CrCl3 (approximate) | experimental | melting point 1150 °C
CaSO4(Na2SO4)3 | experimental | melting point 949 °C
Au (bulk) | experimental | melting point 1064 °C
CsNO3(HNO3)2 | experimental | melting point 39 °C
P2O5 | experimental | melting point 585 °C
KCdF3 (congruent) | experimental | melting point 970 °C
Na2SiO3(H2O)6 (congruent, hydrate) | experimental | melting point 62.3 °C
GeClF3 | experimental | melting point -66.2 °C
NH4I (under pressure, sublimes at 1 atm) | experimental | melting point 551 °C
CuPbAsS3 (incongruent) | experimental | melting point 460 °C
MgF2 | experimental | melting point 1265 °C
K3Tm(SO4)3 (incongruent) | experimental | melting point 920 °C
TaCl4F | experimental | melting point 214 °C
La(BrO3)3(H2O)9 | experimental | melting point 37.5 °C
ThO2 (face-centred cubic) | experimental | melting point 3300 °C
MgO(Al2O3)3.5 (Fd-3m, spinel, approximate) | experimental | melting point 2040 °C
USb | experimental | melting point 1850 °C
Na2Cr2O7 (after loss of crystal water at 100 C) | experimental | melting point 356 °C
Ti3O5 | experimental | melting point 1770 °C
Nd1.5Ba1.5Cu3O7 (incongruent (peritectic), DTA peak, in 0.1% O2 + Ar, oxygen content 7-delta) | experimental | melting point 1019 °C
HfC (fcc) | experimental | melting point 3830 °C
Fe0.923Si0.077 | experimental | melting point 1450 °C
UN (Fm-3m, NaCl type, liquidus temperature) | experimental | melting point 2850 °C
WOCl4 | experimental | melting point 209 °C